Values from experiment

Task: give the experimental result for Mo0.947Re0.053 (186 K).
Answer: Vickers hardness 226 kgf/mm²

Task: give the experimental result for Ni75Si8B17 (amorphous, 298 K).
Answer: Vickers hardness 858 kgf/mm²

Task: give the experimental result for TiC (ceramic, 95.1% dense, 0.2 kg load, 90 nm crystallite size).
Answer: Vickers hardness 2700 kgf/mm²

Q: What Vickers hardness has been measured for W2B (I4/mcm, CuAl2 type)?
A: 2420 kgf/mm².

Task: give the experimental result for Sm2.6Ca0.31Zr0.32Ga4.68O12 (Ia-3d, (111) face, garnet).
Answer: Vickers hardness 1250 kgf/mm²

Q: What Vickers hardness has been measured for CuSO4(H2O)5 (load 0.02 N, 10 s)?
A: 118.7 kgf/mm².

Q: What Vickers hardness has been measured for C (diamond)?
A: 7600 kgf/mm².

Q: What Vickers hardness has been measured for Si3N4 (293 K)?
A: 3100 kgf/mm².

Q: What Vickers hardness has been measured for Au (fcc, annealed)?
A: 30 kgf/mm².

Q: What Vickers hardness has been measured for Ir (fcc, annealed)?
A: 220 kgf/mm².

Task: give the experimental result for ZrC (fcc, 50 g load).
Answer: Vickers hardness 2700 kgf/mm²

Task: give the experimental result for Mg24Y5 (second-phase crystals in Mg alloy, 623 K).
Answer: Vickers hardness 132 kgf/mm²

Q: What Vickers hardness has been measured for Fe2O3 (673 K)?
A: 1168 kgf/mm².

Q: What Vickers hardness has been measured for NiTeSe (P-3m1, kitkaite, 100 g load)?
A: 137 kgf/mm².

Task: give the experimental result for Mg0.9898Zn0.0102 (polycrystal, approximate, cast and solution heat treated, before deformation, 298 K).
Answer: Vickers hardness 40 kgf/mm²

Q: What Vickers hardness has been measured for Pt0.442Rh0.558 (annealed)?
A: 150 kgf/mm².